compound, source, bond length [Å]
"TlMnCl3 (Pm-3m, G0, cubic perovskite, for Mn-Cl)", experimental, 2.51
"NbOI2 (within metal-metal bonded pair, for Nb-Nb)", experimental, 3.16
"CsNb6Cl12O2 (mean, inner O ligand, for Nb-O)", experimental, 1.994
Hg2I2 (for Hg-I), experimental, 2.68
"Er2Si2O7 (RE Di D, mean over 6-coordinated Er site, for Er-O)", experimental, 2.26
"AuF3 (shorter of two distances, for Au-F)", experimental, 1.92
"ZrI4 (α, shortest of the inequivalent bonds, for Zr-I)", experimental, 2.696
"Am (Fm-3m, β, high-temperature phase, for Am-Am)", experimental, 3.46
"BaTe (Fm-3m, rock-salt, for Ba-Te)", experimental, 3.493
"SiO2 (amorphous, vitreous, for Si-O)", experimental, 1.62
"NH4IO3 (Pna21, III, shortest of three I-O bonds, for I-O, 298 K)", experimental, 1.765
"(NH4)2MnF5 (equatorial, for Mn-F)", experimental, 1.85
"Bi2Mo3O12 (powder, ordered defect scheelite, Mo(1)-O(5) bond, for Mo-O)", experimental, 1.78
K2PtCl6 (for Pt-Cl), experimental, 2.316
"RbF (face-centered cubic alkali halide, for Rb-F)", experimental, 2.82
"Al (Fm-3m, fcc, for Al-Al, 298 K)", experimental, 2.86
"NpAs (Fm-3m, NaCl type (B1), for Np-As)", experimental, 2.918
NiBr2(H2O)6 (for Ni-O), experimental, 2
"La2NiO4 (I4/mmm, K2NiF4 type, four short bonds, for Ni-O)", experimental, 1.94
"CsH3(SeO4)2 (mean, O is hydrogen-bond acceptor, for Se-O)", experimental, 1.616
"CaTiSiO5 (P21/c, titanite, mean of 7 bonds, for Ca-O)", experimental, 2.458
"OsO2 (P42/mnm, rutile, two axial bonds of octahedron, for Os-O)", experimental, 1.962
"CoP3 (Im-3, skutterudite, for Co-P, 298 K)", experimental, 2.22
"CoSb2 (P21/c, arsenopyrite type, for Sb-Sb)", experimental, 2.858
"Y(Rh0.6Ru0.4)4B4 (I41/acd, LuRu4B4 type, for B-B)", experimental, 1.88
"Cs (for Cs-Cs, 5 K)", experimental, 5.235
"K2GeF6 (nine nearest F; three more at 3.01 A, for K-F)", experimental, 2.85
"ZrW2O8 (P213, W1 site, terminal oxygen, for W-O, 298 K)", experimental, 1.705
"WTe2 (orthorhombic, W-W separation in zig-zag chains, for W-W)", experimental, 2.861
"Bi4PbTe7 (P-3m1, film, GeSb4Te7 type, for Bi-Te)", experimental, 3.22
"MnO (Fm-3m, rock-salt, for Mn-O)", experimental, 2.22
"Cu(NH3)6Cl2 (equatorial, for Cu-N)", experimental, 2.07